DyMn₂O₅
Forbidden gap: 1.78 eV

copper manganese tin sulfide (Cu₂MnSnS₄)
Forbidden gap: 1.59 eV